Experimental results

Ag0.848Pd0.152 (solid solution) was studied experimentally, and its resistivity equals 8.4 μΩ cm.
As measured, Au0.829Pd0.171 (solid solution) is found to have a resistivity of 8.2 μΩ cm.
As measured, Cu (conductivity) is found to have a resistivity of 1.7 μΩ cm.
As measured, Cr (electrical conductivity, 873 K) is found to have a resistivity of 43 μΩ cm.
Fe (printed as dc conductivity, 293 K) was studied experimentally, and its resistivity equals 9.6 μΩ cm.
As measured, Fe0.909Si0.091 (composition converted from wt% Si) is found to have a resistivity of 60 μΩ cm.
Hg (rhombohedral, mean over crystal directions, 227.6 K) was studied experimentally, and its resistivity equals 21 μΩ cm.
Pd2Si (film, oriented film on (111) Si, best formation conditions) was studied experimentally, and its resistivity equals 20 μΩ cm.
K (electrical conductivity, 273 K) was studied experimentally, and its resistivity equals 6.3 μΩ cm.
Mo5Ge3 was studied experimentally, and its resistivity equals 70 μΩ cm.
As measured, Ir (293 K) is found to have a resistivity of 4.9 μΩ cm.
As measured, Fe0.5Mn0.5 (film, antiferromagnetic thin film, about 80 A thick, 298 K) is found to have a resistivity of 130 μΩ cm.